Values from experiment

Researchers measured Si (n-type, electrodeposited Co, ideality factor 1.2, with Co) and found that its Schottky barrier for electrons is 0.6 eV.
Researchers measured Si (n-type, with WSi2) and found that its Schottky barrier for electrons is 0.67 eV.
When SiC (P63mc, (0001) face, 4H, n-type, as-deposited contact, with Au) is measured, the Schottky barrier for electrons is 1.73 eV.
When SiC (F-43m, film, 3C, approximate, n-/n+ SiC on n+ Si, with Pt) is measured, the Schottky barrier for electrons is 0.85 eV.